composition	Vickers hardness (measured) [kgf/mm²]
CaCO3 (R-3c, calcite, on cleavage surface)	136
Mg (polycrystal, hot-extruded, transverse, >99.9% purity)	40
PuGe2 (I41/amd, ThSi2 type)	450
Mo2C (microhardness, load-dependent, approximate guide value)	1500
Pd0.953Ru0.047 (polycrystal, annealed 1000 C, air cooled, 5 kg load)	152
Al2O3 (corundum, grinding-wheel abrasive)	2000
Pd77.5Si16.5Cu6 (amorphous, slow-quenched metallic glass, before peening)	480
Al20Li20Mg10Sc20Ti30 (fcc)	599